Experimental results

CoS (hP4, for Co-S) by measurement -> bond length 2.4 Å
Cs2Pt(CN)4F0.19 (tetragonal, for Pt-Pt) by measurement -> bond length 2.9 Å